Reported measurements

- Ca2SiO4 (P-3m1, powder, α, 1773 K): unit cell (lab-measured) a = 5.526 Å